Experimental results

## GaAs (film, high-purity epitaxial, maximum value, 77 K)
Measured results
electron mobility: 130000 cm²/(V s)

## ZnO
Measured results
electron mobility: 210 cm²/(V s)

## BaSnO3 (La-doped, made by solid state reaction)
Measured results
electron mobility: 103 cm²/(V s)

## ZnO (film, 3.3e+20 carriers per cm³, 1 mol% Al-doped target, c(+)-polar film, Hall)
Measured results
electron mobility: 3.7 cm²/(V s)

## ZnO (film, 1.5e+21 carriers per cm³, Al-doped, PLD film)
Measured results
electron mobility: 47 cm²/(V s)

## Al0.48In0.52As (film, 2e+19 carriers per cm³, Sn- or Si-doped n-type, MBE-grown on InP, Hall, 298 K)
Measured results
electron mobility: 300 cm²/(V s)

## InP (film, 1.5e+16 carriers per cm³, n-type epilayer, unintentionally doped, Hall)
Measured results
electron mobility: 3262 cm²/(V s)

## GaAs (1.6e+16 carriers per cm³, n-type, neutron transmutation doped, closely compensated, annealed 830 C, Hall, 298 K)
Measured results
electron mobility: 1251 cm²/(V s)

## ZnS (α, 300 K)
Measured results
electron mobility: 140 cm²/(V s)

## ZnO (P63mc, film, 1e+20 carriers per cm³, wurtzite, undoped, as-deposited, sputtered in Ar-H2 near 75 C, approximate)
Measured results
electron mobility: 8 cm²/(V s)

## SiC (P63mc, 6H, 298 K)
Measured results
electron mobility: 400 cm²/(V s)

## CsBi4Te6 (2.1e+19 carriers per cm³, n-type, 0.5% Sn doped, Hall, 295 K)
Measured results
electron mobility: 325 cm²/(V s)

## Ga0.83In0.17Sb (polycrystal, 2.8e+17 carriers per cm³, 300 K)
Measured results
electron mobility: 9700 cm²/(V s)

## Ag (300 K)
Measured results
electron mobility: 52 cm²/(V s)

## GaAs (F-43m, zincblende, highest reported, liquid-phase epitaxial material, 300 K)
Measured results
electron mobility: 9820 cm²/(V s)

## GaAs (3e+14 carriers per cm³, inferred from size)
Measured results
electron mobility: 5900 cm²/(V s)